Reported measurements

SiO2 (quartz, mean coefficient, along c) by measurement -> linear thermal expansion coefficient 9 10⁻⁶/K